{"formula": "Ta (bcc)", "source": "experimental", "Young's modulus [GPa]": 179}
{"formula": "TiNi (unimplanted initial state, near-surface, 298 K)", "source": "experimental", "Young's modulus [GPa]": 56}
{"formula": "WC", "source": "experimental", "Young's modulus [GPa]": 668}
{"formula": "Be (298 K)", "source": "experimental", "Young's modulus [GPa]": 295}
{"formula": "SiC (ceramic, 1773 K)", "source": "experimental", "Young's modulus [GPa]": 339}
{"formula": "C (Fd-3m, diamond)", "source": "experimental", "Young's modulus [GPa]": 1164}
{"formula": "K0.5Na0.5NbO3 (ceramic, poled ceramic, constant field, 298 K)", "source": "experimental", "Young's modulus [GPa]": 102}
{"formula": "B (fibres deposited by thermal decomposition)", "source": "experimental", "Young's modulus [GPa]": 400}
{"formula": "LiPO3 (amorphous, 293 K)", "source": "experimental", "Young's modulus [GPa]": 46.3}
{"formula": "InP (polycrystal)", "source": "experimental", "Young's modulus [GPa]": 95}
{"formula": "BeO (ceramic, sintered, about 5% porosity)", "source": "experimental", "Young's modulus [GPa]": 310}
{"formula": "Fe40Ni40B20 (amorphous, 298 K)", "source": "experimental", "Young's modulus [GPa]": 159.7}
{"formula": "Zn (polycrystal, hcp)", "source": "experimental", "Young's modulus [GPa]": 97}
{"formula": "C (diamond)", "source": "experimental", "Young's modulus [GPa]": 1164}
{"formula": "Ti (annealed)", "source": "experimental", "Young's modulus [GPa]": 110}
{"formula": "W (fine wire, along its axis)", "source": "experimental", "Young's modulus [GPa]": 405}